Values from experiment

| composition | highest zone-centre phonon [cm⁻¹], experimental |
|---|---|
| Cr2O3 (R-3c, corundum, Eu LO) | 766 |
| KMnF3 (Pm-3m, cubic perovskite, LO mode, B-F stretching) | 479 |
| Se (trigonal, A1 mode) | 237 |
| SiC (P63mc, α, wurtzite, E1 LO) | 970 |
| GaN (P63mc, wurtzite, E1(LO), 298 K) | 740 |
| Rb2MnCl4 (I4/mmm, K2NiF4 type, Eu LO mode, 300 K) | 286 |
| Na0.55K0.45TaO3 (tetragonal perovskite, 295 K) | 864 |
| Al2O3 (R-3c, corundum, Eu, LO) | 900 |
| ZnO (P63mc, wurtzite, E1(LO)) | 580 |
| PbWO4 (I41/a, scheelite, Raman, Ag mode) | 905 |
| ZnO (P63mc, wurtzite, E1(LO), bulk sample) | 583 |
| GaN (P63mc, wurtzite, E1 LO, 300 K) | 742 |
| KMnF3 (LO mode) | 500 |
| KZnF3 (Pm-3m, cubic perovskite, LO mode, B-F stretching) | 474 |
| KAuI4 | 192 |
| CdIn2S4 (spinel, A1g, 76 K) | 374 |
| K2NiF6 (nu3 Ni-F stretch) | 658 |
| PbF2 (Fm-3m, fluorite, F1u LO mode) | 337.5 |
| MnWO4 (P2/c, wolframite, highest Raman-active mode (Ag); infrared modes not listed) | 885 |
| Fe2O3 (R-3c, polycrystal, corundum, Eu LO mode, disorder-activated in Raman, 298 K) | 660 |
| Fe2.6Ti0.4O4 (Fd-3m, inverse spinel, A1g Raman mode) | 658.7 |
| GdB6 (Pm-3m, A1g mode) | 1279 |
| AlN (P63mc, wurtzite, E1(LO) mode) | 916 |
| NaNO2 (Imm2, ferroelectric, A1 internal mode nu1, only TO modes listed, 298 K) | 1320 |